Reported measurements

Q: What microindentation hardness has been measured for B (R-3m, β-rhombohedral, 200 g load)?
A: 3500 kgf/mm².

Task: give the experimental result for W2C (50 g load, some WC present).
Answer: microindentation hardness 3000 kgf/mm²